Experimental results

Mg0.85Fe0.15SiO3 (orthopyroxene, along [100]) | experimental | longitudinal speed of sound 8.303 km/s
V2O3 (R-3c, α-Al2O3 type (trigonal), Hill average, 273 K) | experimental | longitudinal speed of sound 7.517 km/s
SiO2 (quartz, Voigt-Reuss-Hill average from single-crystal elastic constants) | experimental | longitudinal speed of sound 6.08 km/s
KCl (isotropic average from single-crystal constants, 650 K) | experimental | longitudinal speed of sound 3.64 km/s